Laboratory data

composition	magnetic anisotropy constant (experimental) [MJ/m³]
Ni0.745Fe0.255 (furnace cooled, more nearly disordered, 298 K)	-0.0007
PbFe12O19 (P63/mmc, magnetoplumbite, 298 K)	0.25
Ni (cubic)	-0.0045
MnAl (P4/mmm, film, L1_0, uniaxial Ku, 10-130 nm film on TiN underlayer)	1
Fe3O4 (magnetite, 298 K)	-0.0135
BaFe12O19 (approximate value)	0.3
PtCo (disordered cubic, cubic K1)	-0.07
Mn4N (film, uniaxial Ku, epitaxial (100) film on MgO(001), c/a 0.99)	0.16
Co (Fm-3m, fcc)	-0.12
CoFe2O4 (300 K)	0.2
CoFe2O4 (298 K)	0.26
Y2Fe17	-0.4
Fe0.940Si0.060 (K1; 3.1 wt% Si, 195 K)	0.0405
YFeO3 (orthorhombic perovskite, uniaxial perpendicular anisotropy Ku, 293 K)	0.053
CoPt (P4/mmm, L10, approximate value)	5
BaFe12O19 (P63/mmc, M structure (magnetoplumbite), K1, 298 K)	0.33